Band-gap energy
- LiCdP: 1.3 eV
- OsP₂: 1.2 eV